Experimental results

Experiment gives Ni2MnGa (10M martensite, pseudo-tetragonal cell, nominal composition) a unit cell of a = 5.94 Å, c = 5.59 Å.

Experiment gives U (α, A20) a unit cell of a = 2.838 Å, b = 5.868 Å, c = 4.956 Å.

Experiments find that Pb4Dy6(SiO4)6(OH)2 (P63/m, apatite) has a unit cell of a = 9.7 Å, c = 6.9 Å.

Experiments find that Ti3SnC2 (MAX phase) has a unit cell of a = 3.13 Å, c = 18.65 Å.

Experiments find that Po (α (cubic)) has a unit cell of a = 3.352 Å.

Experiments find that Bi2O3 (α) has a unit cell of a = 5.84 Å.

Experiments find that Al2O3 (γ, spinel type) has a unit cell of a = 7.9 Å.

Experiment gives Be (293 K) a unit cell of a = 2.286 Å, c = 3.584 Å.

Experiment gives CdS (F-43m, film, cubic (zincblende), chemical bath deposited on glass, annealed in N2 at 250 C) a unit cell of a = 5.797 Å.

Experiment gives KFe3(FeSi3O10)(OH)2 (ferriannite, monoclinic) a unit cell of a = 5.43 Å, b = 9.404 Å, c = 10.341 Å.

Experiments find that Tl4SnTe3 (tetragonal) has a unit cell of c = 13.044 Å.

Experiment gives LuFe0.75Mo0.25O3 (orthorhombic) a unit cell of a = 5.218 Å, b = 5.63 Å, c = 7.469 Å.

Experiments find that TmSe0.6Te0.4 has a unit cell of a = 6.02 Å.

Experiments find that FeSi2 (β) has a unit cell of a = 9.86 Å, b = 7.78 Å, c = 7.88 Å.

Experiments find that U3O8 (orthohexagonal subcell) has a unit cell of a = 6.7 Å, b = 3.98 Å, c = 4.14 Å.

Experiments find that YbC6 (P63/mmc, first-stage graphite intercalation compound) has a unit cell of a = 4.32 Å, c = 9.147 Å.

Experiment gives Na(NH4)2Ir(NO2)6 (cubic) a unit cell of a = 10.512 Å.

Experiment gives ThNi5 (P6/mmm, Zn5Ca type) a unit cell of a = 4.92 Å, c = 3.99 Å.

Experiment gives Ni(OH)N3 (P-3m1, C6 type, disordered layer structure) a unit cell of a = 3.12 Å, c = 7.2 Å.

Experiments find that Fe2N (P312, ε) has a unit cell of a = 4.787 Å, c = 4.418 Å.

Experiments find that V3Si (Pm-3n, cubic, beta-W type) has a unit cell of a = 4.712 Å.

Experiments find that K2PtCl4 (P4/mmm, K2PtCl4 type) has a unit cell of a = 6.99 Å, c = 4.13 Å.

Experiment gives LiEuS2 (Fm-3m, NaCl type, disordered cations, prepared at 500-700 C) a unit cell of a = 5.572 Å.

Experiment gives PtO2 (powder, CdI2-type III, tripled c) a unit cell of a = 3.11 Å, c = 12.6 Å.